Values from experiment

Researchers measured Ce2O3 (trigonal) and found that its standard entropy is 148 J/(mol K).
Researchers measured Ni2Al3 (hexagonal, 298 K) and found that its standard entropy is 136.4 J/(mol K).
When Cu3TlTe2 (298 K) is measured, the standard entropy is 288 J/(mol K).
Researchers measured Mg2TiO4 (298 K) and found that its standard entropy is 115 J/(mol K).
Researchers measured LaF3 (298 K) and found that its standard entropy is 106.99 J/(mol K).
Researchers measured CaFeSi2O6 (C2/c, hedenbergite, 298 K) and found that its standard entropy is 174.2 J/(mol K).
Researchers measured Li2Si2O5 (298 K) and found that its standard entropy is 125.5 J/(mol K).
When EuO (298 K) is measured, the standard entropy is 83.6 J/(mol K).
Researchers measured TiCl3 (298 K) and found that its standard entropy is 143.9 J/(mol K).
Researchers measured Ta2C (298 K) and found that its standard entropy is 83.6 J/(mol K).
Researchers measured TiS (hexagonal, 298 K) and found that its standard entropy is 56.5 J/(mol K).
Researchers measured Sn (grey, 298 K) and found that its standard entropy is 45 J/(mol K).
When N2O5 (solid, 298.15 K) is measured, the standard entropy is 178.2 J/(mol K).
Researchers measured NbO2 (α, 298 K) and found that its standard entropy is 54.392 J/(mol K).
When PbSO4 (298 K) is measured, the standard entropy is 147.2 J/(mol K).
Researchers measured Mg(NO3)2(H2O)6 (P21/c, 298.15 K) and found that its standard entropy is 452 J/(mol K).